Ti2AlC by measurement -> Vickers hardness 2.8 GPa
SiC (ceramic, hot pressed with 1.65 wt% Al, mixed 4H/6H/15R, 1 kgf load) by measurement -> Vickers hardness 22.1 GPa
Nd0.2Dy0.2Ho0.2Y0.2Er0.2TaO4 (film, plasma-sprayed coating) by measurement -> Vickers hardness 8.05 GPa
Al2O3 by measurement -> Vickers hardness 26.5 GPa
TiAl (polycrystal, nanocrystalline, maximum at 22 nm grain size, 300 K) by measurement -> Vickers hardness 11.8 GPa
Al6Si2O13 (ceramic, mullite, grain-growth annealed (M-75), load 9.80 N) by measurement -> Vickers hardness 10.9 GPa
TiB2 (film, approximate, outer boronized layer on Ti-6Al-4V) by measurement -> Vickers hardness 22 GPa
TiN0.50 (Fm-3m, B1 (NaCl), 300 K) by measurement -> Vickers hardness 23 GPa